Laboratory data

compound & method & unit cell \\
\hline
PtF4 (powder, monoclinic, gamma = 92.02 deg, c unique) & experiment & a = 6.68 Å, b = 6.68 Å, c = 5.71 Å \\
Co2TiGa (Fm-3m, L2_1) & experiment & a = 5.848 Å \\
Cs2LiEuBr6 (Fm-3m, elpasolite (cubic K2NaAlF6 type)) & experiment & a = 11.114 Å \\
Fe (approximate) & experiment & a = 2.87 Å \\
Li (Im-3m, film, bcc, isotope Li-6, 300 K) & experiment & a = 3.51 Å \\
CrO2 (tetragonal) & experiment & a = 4.421 Å \\
BaMn(PO3)4 & experiment & a = 14.69 Å, b = 9.147 Å, c = 7.201 Å \\
Zr6Cu7Zn16 (Fm-3m, G phase, Mg6Cu16Si7 type, nominal composition) & experiment & a = 12.1 Å \\
ErPdP (NiTiSi type) & experiment & a = 6.826 Å, b = 3.965 Å, c = 7.689 Å \\
TlCrF3 (I4/mcm, tetragonal distorted perovskite) & experiment & a = 6.194 Å, c = 8.064 Å \\
Mo3P (I-4, Fe3P type) & experiment & a = 9.729 Å \\
Ba8CoRh6O21 (modulated composite structure with two c repeats) & experiment & a = 10.043 Å \\
Rb2VF6 (P-3m1, trigonal K2GeF6 type) & experiment & a = 5.88 Å, c = 4.78 Å \\
Li2Te2O5 (β) & experiment & a = 5.194 Å, b = 8.17 Å, c = 24.165 Å \\
Na0.048K0.002Ca0.95Al1.95Si2.05O8 (powder, primitive anorthite, natural) & experiment & a = 8.178 Å, b = 12.877 Å, c = 14.166 Å \\
KFeF4 (high-pressure form, CsFeF4 type, after treatment at 40 kbar, 500 C) & experiment & a = 7.228 Å, c = 6.409 Å \\
Gd10Cl18C4 & experiment & a = 9.182 Å, b = 16.12 Å, c = 12.886 Å \\
Na21Mg(SO4)10Cl3 (dansite, pseudo-cubic) & experiment & a = 15.9 Å \\
Na11Sn2PS12 (tetragonal) & experiment & a = 13.588 Å, c = 27.155 Å \\
Cd (hexagonal, 298 K) & experiment & a = 2.973 Å, c = 5.607 Å \\
Cd0.25Hg0.75B4O7 (powder) & experiment & a = 8.769 Å, b = 14.147 Å, c = 8.348 Å \\
BaMg(CO3)2 (norsethite) & experiment & c = 16.77 Å \\
AgCd3 (ε, hP2) & experiment & a = 3.07 Å \\
SmCo2B2 (I4/mmm, 298 K) & experiment & a = 3.563 Å \\